The conduction band of Cs₃Bi₂I₆Br₃ lies about 2.05 eV above its valence band.

CsOs₂O₆ is metallic, so its band gap is 0 eV.